Measured properties

When CdF2 (Fm-3m, fluorite, for Cd-F) is measured, the bond length is 2.32 Å.

Researchers measured Na0.6VSe2 (R3m, type I, Na0.55TiS2 type, for V-Se, 300 K) and found that its bond length is 2.52 Å.